The valence and conduction bands of TlBr are separated by around 2.68 eV.

Tl₂SiS₃ exhibits an energy gap of 2.6 eV.

Tl₂SiSe₃ is known to have an energy gap of about 2.1 eV.

With an energy gap of about 1.5 eV, Tl₄SnSe₄ is a semiconductor.